Reported measurements

Experiment gives CuGaS2 (approximate, p-type) a band gap of 2.4 eV. Experiments find that CdSe (bulk, approximate value) has a band gap of 1.7 eV. Experiments find that InAs (extrapolated to 0 K, 0 K) has a band gap of 0.4 eV. Experiment gives P (Cmce, black, orthorhombic) a band gap of 0.3 eV. Experiment gives ZnSe (direct, 300 K) a band gap of 2.7 eV. Experiment gives ZnGaTe2 (tetragonal) a band gap of 1.2 eV. Experiment gives ZnO (bulk, literature value) a band gap of 3.2 eV. Experiment gives CdGeP2 (chalcopyrite) a band gap of 1.8 eV.